Values from experiment

Researchers measured NH3 (solid, solid at melting point, 195.4 K) and found that its density is 0.817 g/cm³.

When TiO2 (P42/mnm, rutile, natural mineral, specific gravity) is measured, the density is 4.2 g/cm³.

Researchers measured Na2B4O7(H2O)10 (C2/c, borax, X-ray density, 298 K) and found that its density is 1.7128 g/cm³.

Researchers measured RbB(CN)4 (tetragonal, calculated from X-ray cell) and found that its density is 1.764 g/cm³.

When TmRh1.3Sn4 (phase II or III, not distinguished, 298 K) is measured, the density is 9.2 g/cm³.

When AgBr (Fm-3m, NaCl structure) is measured, the density is 6.5 g/cm³.

Researchers measured Lu2S3 (Ce-doped scintillator) and found that its density is 6.2 g/cm³.

When NaClO3 (cubic, X-ray density, 298 K) is measured, the density is 2.482 g/cm³.